Laboratory data

When Fe(SO4)(OH)(H2O)2 (P21/m, butlerite, calculated from X-ray cell) is measured, the density is 2.564 g/cm³.
Researchers measured Zn(NH3)4(ReO4)2 (cubic, 298 K) and found that its density is 3.608 g/cm³.
Researchers measured Tb (α, 293 K) and found that its density is 8.27 g/cm³.
Researchers measured Ti2S3 and found that its density is 3.67 g/cm³.
When Ca2Al2Si3O10(OH)2 (prehnite, mineral specific gravity) is measured, the density is 2.88 g/cm³.
Researchers measured Ba2S3 (I41md, X-ray density) and found that its density is 4.13 g/cm³.
Researchers measured LiFePO4 (Pnma, olivine, theoretical (crystallographic) density) and found that its density is 3.6 g/cm³.
When Cs2S2O6 (hexagonal, 293 K) is measured, the density is 3.503 g/cm³.
When PbCO3 (given as specific gravity) is measured, the density is 6.6 g/cm³.
When Na6(SO4)2FCl (sulphohalite) is measured, the density is 2.5 g/cm³.
Researchers measured NiBr2 (hexagonal) and found that its density is 5.098 g/cm³.
When FeCr2O4 (293 K) is measured, the density is 4.97 g/cm³.
Researchers measured LiNa5(PO4)2 (P212121, olympite) and found that its density is 2.71 g/cm³.
Researchers measured FeSi2 (298 K) and found that its density is 4.93 g/cm³.
Researchers measured PrBe13 and found that its density is 3.076 g/cm³.
When Li6BeF4ZrF8 is measured, the density is 3.06 g/cm³.